Values from experiment

composition, source, unit cell
Ho3NiGe2 (La3NiGe2 type), experimental, "a = 11.195 Å, b = 4.197 Å, c = 11.192 Å"
"C9AlBr5 (stage 1 graphite intercalation compound, c-axis identity period (layer repeat))", experimental, c = 10.24 Å